Experimental results

- Ar (solid): heat of fusion (experimental) 0.27 kcal/mol
- ICl: heat of fusion (experimental) 2.3 kcal/mol
- Li (bcc): heat of fusion (experimental) 0.7 kcal/mol
- POF3: heat of fusion (experimental) 3.6 kcal/mol
- Tc2O7: heat of fusion (experimental) 12 kcal/mol
- H2S (I): heat of fusion (experimental) 0.57 kcal/mol
- B4H10: heat of fusion (experimental) 1.1 kcal/mol
- HgI2: heat of fusion (experimental) 4.5 kcal/mol